Measured properties

GaAs (acceptor, As site, optical binding energy, for Si) | measured | defect level above the valence band 34 meV
GaAs (double acceptor, 0/- level, from photoionisation onset below 10 K, for Ga antisite (Ga on As site)) | measured | defect level above the valence band 78 meV
Si (gold level near midgap, for Au) | measured | defect level above the valence band 590 meV
Si (acceptor, for In) | measured | defect level above the valence band 155 meV
GaP (acceptor, for Cu) | measured | defect level above the valence band 650 meV
Si (acceptor, for In-C centre (In-X)) | measured | defect level above the valence band 111 meV
SiC (P63mc, 6H, acceptor, c-site, for Al, 4 K) | measured | defect level above the valence band 249 meV
Al0.8Ga0.2As (shallow acceptor, for Zn) | measured | defect level above the valence band 56 meV
InAs (acceptor, implanted material, for Sn, 77 K) | measured | defect level above the valence band 10 meV
GaAs (acceptor on As site, low concentration, for Sn) | measured | defect level above the valence band 167 meV
FeSi2 (Cmce, film, β, acceptor, for Si vacancy, 77 K) | measured | defect level above the valence band 23 meV
GaP (acceptor, P site, for C) | measured | defect level above the valence band 54 meV
Ge (acceptor, ionization energy, A1 line set of split ground state, for Be-H complex) | measured | defect level above the valence band 11 meV
Ga0.85In0.15As0.12Sb0.88 (film, double acceptor, shallower level, for Ga antisite on Sb site) | measured | defect level above the valence band 24 meV
Si (shallow acceptor, for Al) | measured | defect level above the valence band 67 meV
Hg0.63Cd0.37Te (film, acceptor, absorption peak energy, p-type, LPE, for Hg vacancy, 4.2 K) | measured | defect level above the valence band 11 meV
InP (acceptor, cation site, for Be) | measured | defect level above the valence band 41 meV
SiC (R3m, 15R, acceptor, h-site, for Al, 4 K) | measured | defect level above the valence band 221 meV
GaAs (double acceptor, -/2- level, Ga on As site, for Ga antisite) | measured | defect level above the valence band 203 meV
SiC (R3m, 15R, acceptor, hexagonal-like site, for B) | measured | defect level above the valence band 666 meV
C (Fd-3m, diamond, acceptor, typical activation energy, for B, 300 K) | measured | defect level above the valence band 370 meV
CdS (acceptor, shallower of two listed levels, for P) | measured | defect level above the valence band 120 meV
GaN (film, acceptor, approximate, for Be) | measured | defect level above the valence band 250 meV
SiC (F-43m, β, acceptor, for Al) | measured | defect level above the valence band 200 meV